Take the forbidden gap of BaCdGeS4 to be approximately 2.58 eV.

How wide is the forbidden gap in Cd3P2? It's 0.55 eV.